Measured properties

Experiment gives GaN (P63mc, wurtzite, low defect density, natural isotopes, along c) a thermal conductivity of 225 W/(m K).

Experiments find that Cu0.893Ni0.107 (composition converted from weight %, 293.15 K) has a thermal conductivity of 58.1 W/(m K).

Experiment gives Pt (373 K) a thermal conductivity of 71.1 W/(m K).

Experiments find that CaCO3 (R-3c, calcite, in the basal plane, 273 K) has a thermal conductivity of 3.47 W/(m K).

Experiments find that PbSe (polycrystal, lattice part, n-type, 1% Sb doped, 873 K) has a thermal conductivity of 0.62 W/(m K).

Experiments find that Au (873 K) has a thermal conductivity of 286 W/(m K).

Experiments find that Al (electroplated, 298 K) has a thermal conductivity of 218 W/(m K).

Experiment gives Se (gray, along c, 300 K) a thermal conductivity of 4.52 W/(m K).

Experiments find that Al2O3 (ceramic, 99.6% alumina) has a thermal conductivity of 38 W/(m K).

Experiments find that Ag0.943Au0.057 has a thermal conductivity of 197 W/(m K).

Experiment gives LaB6 (ceramic, lattice part, Wiedemann-Franz electronic part subtracted, hot-pressed sample, 298 K) a thermal conductivity of 3.3 W/(m K).

Experiments find that K (273 to 373 K) has a thermal conductivity of 100 W/(m K).

Experiment gives SiO2 (quartz, in the basal plane, 273 K) a thermal conductivity of 7.243 W/(m K).

Experiment gives Ag0.809In0.142Cd0.049 (fcc, 673 K) a thermal conductivity of 82.1 W/(m K).

Experiment gives Gd (300 K) a thermal conductivity of 10.9 W/(m K).

Experiments find that Lu1.946Yb0.054O3 (2.7 at% Yb-doped Lu2O3) has a thermal conductivity of 11 W/(m K).

Experiment gives Al2O3 (ceramic, 99.5% alumina, 298 K) a thermal conductivity of 37 W/(m K).

Experiment gives Mg2SiO4 (ceramic, corrected to zero porosity, 1473 K) a thermal conductivity of 2.372 W/(m K).

Experiment gives NaAlSi3O8 (albite, natural mineral, Ab99An1, 298 K) a thermal conductivity of 2.31 W/(m K).

Experiments find that H2 (solid, para-hydrogen with 0.5% ortho, 3 K) has a thermal conductivity of 150 W/(m K).

Experiment gives Ga (along c, 173.2 K) a thermal conductivity of 16.5 W/(m K).

Experiment gives Au (298 K) a thermal conductivity of 315.2 W/(m K).

Experiments find that CaCO3 (aragonite, 293 K) has a thermal conductivity of 2.24 W/(m K).

Experiments find that TaC0.99 (Fm-3m, B1) has a thermal conductivity of 22.2 W/(m K).

Experiment gives ZnSe (298 K) a thermal conductivity of 16.9 W/(m K).

Experiments find that Fe (Armco iron, 293.15 K) has a thermal conductivity of 73.169 W/(m K).

Experiment gives SiC (ceramic, commercial dense grade, nil apparent porosity, 323 K) a thermal conductivity of 125 W/(m K).

Experiment gives K (173 K) a thermal conductivity of 105 W/(m K).

Experiments find that Mo2Ti2AlC3 (polycrystal, hot-pressed, 99% dense, 1273 K) has a thermal conductivity of 6.05 W/(m K).

Experiments find that InP (cubic) has a thermal conductivity of 70 W/(m K).

Experiments find that Ti (P63/mmc, polycrystal, hcp (α), 800 K) has a thermal conductivity of 18.5 W/(m K).

Experiment gives Sb (R-3m, A7) a thermal conductivity of 24.3 W/(m K).